Laboratory data

Experiment gives Al2O3 (ceramic, >99% purity, sintered) a Young's modulus of 360 GPa. Experiments find that Cd has a Young's modulus of 52 GPa. Experiment gives B4C (approximate value) a Young's modulus of 450 GPa. Experiments find that SiC (F-43m, film, 3C, polycrystalline film on Si) has a Young's modulus of 457 GPa. Experiment gives PbNb2O6 (ceramic, longitudinal direction, ultrasonic frequency, approximate, 298 K) a Young's modulus of 45 GPa. Experiments find that InP (along [011], 300 K) has a Young's modulus of 92 GPa. Experiment gives Ca10(PO4)6(OH)2 (ceramic, typical biomaterial ceramic) a Young's modulus of 95 GPa. Experiment gives Cd (isotropic) a Young's modulus of 50 GPa. Experiments find that Al2O3 (ceramic, high-density alumina) has a Young's modulus of 380 GPa. Experiment gives Cu (Hill average from measured single-crystal constants, 298 K) a Young's modulus of 127 GPa. Experiment gives WC (ceramic, spark-plasma-sintered) a Young's modulus of 705 GPa. Experiments find that BeO (298 K) has a Young's modulus of 365 GPa.